{"formula": "MgO (Fm-3m, rock salt)", "source": "measured", "band gap [eV]": 7.7}
{"formula": "GaN (P63mc, wurtzite, uncertainty 0.3 eV, low-loss EELS fit)", "source": "measured", "band gap [eV]": 3.4}
{"formula": "VO2 (monoclinic, semiconducting phase, below the 67 C transition)", "source": "measured", "band gap [eV]": 0.7}
{"formula": "GaP (indirect, to X, 300 K)", "source": "measured", "band gap [eV]": 2.26}